Laboratory data

## InN (P63mc, wurtzite, nonpolar sidewall of thick nanorod heterostructure, polarisation-free, with AlN, InN's edge is higher)
Measured results
size of the valence band offset: 1.4 eV

## In0.52Al0.48As (with In0.53Ga0.47As, 298 K)
Measured results
size of the valence band offset: 0.21 eV

## Ga2O3 (ALD-deposited SiO2 film, with SiO2, Ga2O3's edge is higher)
Measured results
size of the valence band offset: 1.23 eV

## InAs (film, (100) face, strained InAs pseudomorphic on GaAs substrate, type I, with GaAs, InAs's edge is higher)
Measured results
size of the valence band offset: 0.53 eV

## GaAs (with Ga0.5Al0.5As)
Measured results
size of the valence band offset: 0.21 eV

## GaP (no intralayer, with Si, Si's edge is higher)
Measured results
size of the valence band offset: 0.89 eV

## GaAs (with Si, Si's edge is higher)
Measured results
size of the valence band offset: 0.05 eV

## CuInSe2 (chalcopyrite, with CdS)
Measured results
size of the valence band offset: 1.2 eV